Experimental results

[measured] Nb (for O, 303 to 1773 K): diffusion prefactor D0 = 0.042 cm²/s
[measured] Pt (Fm-3m, fcc, lattice self-diffusion, for Pt): diffusion prefactor D0 = 0.33 cm²/s
[measured] Hf (β (bcc), for Hf): diffusion prefactor D0 = 0.0011 cm²/s
[measured] Zr (β, for Zr, 1200 to 1800 K): diffusion prefactor D0 = 0.0024 cm²/s
[measured] Ti (Im-3m, β (bcc), high-temperature range of non-Arrhenius data, single-process fit, for Co, 1673 to 1923 K): diffusion prefactor D0 = 0.11 cm²/s
[measured] Fe0.1Ni0.9 (γ, chemical interdiffusion, for Ni, 1273 to 1563 K): diffusion prefactor D0 = 49.5 cm²/s
[measured] Nb (for Cr, 1220 to 1766 K): diffusion prefactor D0 = 0.13 cm²/s
[measured] W (for C): diffusion prefactor D0 = 0.31 cm²/s
[measured] Fe (for Zn, 1072 to 1169 K): diffusion prefactor D0 = 60 cm²/s
[measured] Pu (δ, interdiffusion, 3-7.9 at.% Ga, for Ga, 623 to 790 K): diffusion prefactor D0 = 1.3 cm²/s
[measured] KCl (for Na, 843 to 1023 K): diffusion prefactor D0 = 2.2 cm²/s
[measured] Pb0.95Tl0.05 (for Tl, 480 to 598 K): diffusion prefactor D0 = 0.364 cm²/s